composition	unit cell (measured)
Na2UO4 (orthorhombic)	a = 5.97 Å, b = 11.68 Å, c = 5.79 Å
Li0.21Co0.79O (Fm-3m, NaCl type)	a = 4.17 Å